Q: What formation enthalpy has been measured for CsCl (298.15 K)?
A: -103.5 kcal/mol.

Q: What formation enthalpy has been measured for Ag1.64Te (298 K)?
A: -7.5 kcal/mol.

Task: give the experimental result for ZnSe (derived from vapour pressures at 1060-1393 K, 298 K).
Answer: formation enthalpy -47 kcal/mol

Q: What formation enthalpy has been measured for SnBr4?
A: -97 kcal/mol.

Task: give the experimental result for CoBr2 (CdI2 type, 298 K).
Answer: formation enthalpy -52.8 kcal/mol

Task: give the experimental result for PrH2 (298 K).
Answer: formation enthalpy -47.4 kcal/mol

Task: give the experimental result for Na0.8Ca0.2Al1.2Si2.8O8 (oligoclase).
Answer: formation enthalpy -950.6 kcal/mol

Task: give the experimental result for Sb2O3.
Answer: formation enthalpy -163 kcal/mol

Q: What formation enthalpy has been measured for SiO2 (cristobalite, 298 K)?
A: -209.6 kcal/mol.

Task: give the experimental result for CaCO3 (calcite, 298 K).
Answer: formation enthalpy -288.4 kcal/mol

Q: What formation enthalpy has been measured for NaF (villiaumite)?
A: -137.1 kcal/mol.

Q: What formation enthalpy has been measured for HAlO2 (diaspore, derived from solubility free energy and entropy, 298 K)?
A: -237.5 kcal/mol.